Researchers measured DyMg (Pm-3m, CsCl type, 298 K) and found that its unit cell is a = 3.776 Å.
Researchers measured NbCl4 (powder, orthorhombic) and found that its unit cell is a = 8.12 Å, b = 8.88 Å, c = 6.84 Å.
When LiFeO2 (LiFeO2 type (NaCl superstructure or random)) is measured, the unit cell is a = 4.141 Å.
Researchers measured Sr (Im-3m, γ, bcc, high-temperature phase) and found that its unit cell is a = 4.84 Å.
Researchers measured MgAlPO5 (α, monoclinic) and found that its unit cell is a = 7.111 Å, b = 10.362 Å, c = 5.455 Å.
When TlBa2CaCu2O7 (P4/mmm, some Tl on Ca site) is measured, the unit cell is a = 3.857 Å, c = 12.754 Å.
Researchers measured Yb2Ni3B6 (298 K) and found that its unit cell is b = 8.604 Å.
Researchers measured KBF4 (F-43m, cubic, high-temperature phase, above 278 C) and found that its unit cell is a = 7.26 Å.
Researchers measured Cd3P2 (P42/nmc, tetragonal, 300 K) and found that its unit cell is a = 8.746 Å.
When ThB6 (Pm-3m, CaB6 type) is measured, the unit cell is a = 4.112 Å.
When Ba(Cd0.5Re0.5)O3 (Fm-3m, (NH4)3FeF6 type) is measured, the unit cell is a = 8.322 Å.
Researchers measured BaGa2GeS6 (trigonal) and found that its unit cell is c = 8.69 Å.
When La2O3 (hP5) is measured, the unit cell is a = 3.94 Å.
When Ti5Rh4Re (Pm-3m, CsCl type) is measured, the unit cell is a = 3.093 Å.
Researchers measured GdTaO4 (M (monoclinic)) and found that its unit cell is a = 5.41 Å, b = 11.07 Å, c = 5.08 Å.
When RbCl (Fm-3m, rock salt, 293 K) is measured, the unit cell is a = 6.548 Å.
When RhGa (Pm-3m, B2) is measured, the unit cell is a = 3.006 Å.
Researchers measured CrBr3 (hR8) and found that its unit cell is a = 6.26 Å.
When NbB2 (hexagonal) is measured, the unit cell is a = 3.089 Å, c = 3.303 Å.
When S (S6, rhombohedral) is measured, the unit cell is a = 10.818 Å, c = 4.28 Å.
When Mo2C (P63/mmc, β, Fe2N type) is measured, the unit cell is a = 3.002 Å.
Researchers measured ThTi2O6 (synthetic, solid-state reaction at 1610 C) and found that its unit cell is a = 9.822 Å, b = 3.824 Å, c = 7.036 Å.
Researchers measured RbNiF3 (P63/mmc, powder, 6H) and found that its unit cell is a = 5.843 Å, c = 14.309 Å.
Researchers measured CrCl3 (described with hexagonal cell) and found that its unit cell is a = 5.952 Å, c = 17.47 Å.